Measured properties

In the laboratory, SiC (ceramic, hot-pressed, 298 K) shows a shear modulus of 180 GPa.
In the laboratory, V (polycrystal, averaged literature data, extrapolated to 0 K with empirical linear temperature law, 0 K) shows a shear modulus of 52.17 GPa.
According to lab measurements, Fe2O3 (R-3c, hematite) has a shear modulus of 91 GPa.
According to lab measurements, CaMoO4 has a shear modulus of 40 GPa.